Laboratory data

composition, source, linear thermal expansion coefficient [10⁻⁶/K]
Al2O3 (1273 K), measured, 8.5
"TiN (face-centred cubic, 298 to 1273 K)", measured, 9.4